{"formula": "Nb (293 K)", "source": "experimental", "thermal conductivity [W/(m K)]": 51.93}
{"formula": "CoSb3 (Im-3, polycrystal, skutterudite, >95% dense, 298 K)", "source": "experimental", "thermal conductivity [W/(m K)]": 10.6}
{"formula": "Mg1.8Fe0.2SiO4 (olivine, lattice (phonon) part, 1073 K)", "source": "experimental", "thermal conductivity [W/(m K)]": 2.69}
{"formula": "Cu (RRR = 62, impurity-limited, zero field, 4.2 K)", "source": "experimental", "thermal conductivity [W/(m K)]": 330}
{"formula": "Al2O3", "source": "experimental", "thermal conductivity [W/(m K)]": 25.1}
{"formula": "BeO (polycrystal, pure, hot pressed, 366.5 K)", "source": "experimental", "thermal conductivity [W/(m K)]": 180}
{"formula": "PrRh4.8B2 (microcrystal, layered structure)", "source": "experimental", "thermal conductivity [W/(m K)]": 1.39}
{"formula": "Fe (1273 K)", "source": "experimental", "thermal conductivity [W/(m K)]": 29.4}
{"formula": "Al2O3 (ceramic, 298 K)", "source": "experimental", "thermal conductivity [W/(m K)]": 31.4}
{"formula": "Sn0.99Li0.01S (polycrystal, total, hot-pressed, contains nano-precipitates, 848 K)", "source": "experimental", "thermal conductivity [W/(m K)]": 0.36}
{"formula": "Ta (solid at the melting point, 3290 K)", "source": "experimental", "thermal conductivity [W/(m K)]": 70}
{"formula": "Al2O3 (ceramic, 99.9% pure, sintered, 293 K)", "source": "experimental", "thermal conductivity [W/(m K)]": 31}
{"formula": "B4C (293 to 698 K)", "source": "experimental", "thermal conductivity [W/(m K)]": 21}
{"formula": "In (superconducting state, typical, depends on purity, 0.6 K)", "source": "experimental", "thermal conductivity [W/(m K)]": 7}
{"formula": "Al2O3 (298 K)", "source": "experimental", "thermal conductivity [W/(m K)]": 29.4}
{"formula": "Fe (338 K)", "source": "experimental", "thermal conductivity [W/(m K)]": 74.8}
{"formula": "ThO2 (cubic, 978 K)", "source": "experimental", "thermal conductivity [W/(m K)]": 3.3}
{"formula": "Lu3Al5O12 (Ia-3d, garnet, undoped, 298 K)", "source": "experimental", "thermal conductivity [W/(m K)]": 8.3}
{"formula": "PbS (lattice part, natural undoped sample, 100 K)", "source": "experimental", "thermal conductivity [W/(m K)]": 5.82}
{"formula": "ZnO (P63mc, wurtzite, made by precipitation, 973 K)", "source": "experimental", "thermal conductivity [W/(m K)]": 8}
{"formula": "Bi2Te2.7Se0.3 (lattice part, extrapolated to zero electrical conductivity, donor-doped)", "source": "experimental", "thermal conductivity [W/(m K)]": 1.03}
{"formula": "Nb0.705Sn0.295 (vapour-deposited strip, Tc 18.3 K, 28 K)", "source": "experimental", "thermal conductivity [W/(m K)]": 2.4}
{"formula": "MgO (293 K)", "source": "experimental", "thermal conductivity [W/(m K)]": 53}
{"formula": "B4C (trigonal)", "source": "experimental", "thermal conductivity [W/(m K)]": 16}